[experimental] Ca2B6O11(H2O)5 (component 33, at 1 kHz, 293 K): static permittivity = 25
[experimental] CaSO4(H2O)2 (gypsum, at 110 GHz, natural mineral): static permittivity = 4.89
[experimental] CaSO4(H2O)2 (tensor component eps11, 298 K): static permittivity = 5.1
[experimental] Al2O3 (ceramic, at 6 GHz, rectangular cavity, 99% alumina, 298 K): static permittivity = 9.48
[experimental] Ba0.25Sr0.75Nb2O6 (at 15 MHz, along c): static permittivity = 3400
[experimental] Si (near 9 GHz, lossy conducting sample (imaginary part 9.8), floating-zone grown, calibration standard): static permittivity = 12.3
[experimental] SrTiO3 (ceramic, at 50 Hz, zero-bias value): static permittivity = 320
[experimental] SmAlO3: static permittivity = 19
[experimental] CaSO4(H2O)2 (gypsum, minimum principal value, along b): static permittivity = 5.98
[experimental] Pb(Zr0.53Ti0.47)O3 (film, clamped eps33, sputtered single-crystal film on MgO): static permittivity = 200
[experimental] Mg3Si4O10(OH)2 (talc): static permittivity = 7.5
[experimental] LaCl3 (hexagonal, along c, 82 K): static permittivity = 9.56
[experimental] YBa2SnO5.5 (at 10 MHz, 300 K): static permittivity = 10
[experimental] PbMg0.233Nb0.467Ti0.3O3 (<001>-oriented commercial crystal, Cerac., along [001]): static permittivity = 5000
[experimental] Ba(Eu0.5Ta0.5)O3 (ceramic, microwave): static permittivity = 37
[experimental] NaAlSi3O8 (ceramic, albite, microwave frequency): static permittivity = 5.5
[experimental] Si (resistivity 1e3 ohm cm): static permittivity = 11.7
[experimental] Sr3ZnNb2O9 (ceramic, hexagonally ordered perovskite, microwave frequency): static permittivity = 40
[experimental] BaTiO3 (ceramic, 0.05 wt% Yb additive, at 1 kHz, 300 K): static permittivity = 1059
[experimental] SiO2 (amorphous, dense silica): static permittivity = 3.8
[experimental] Bi12GeO20 (clamped (constant strain)): static permittivity = 38
[experimental] NH4NO3 (solid, at 5-50 kHz, 322 K): static permittivity = 10.7
[experimental] GaAs (at 70.12 GHz, 298 K): static permittivity = 12.95
[experimental] PrAlO3 (ceramic, perovskite, at microwave frequency): static permittivity = 23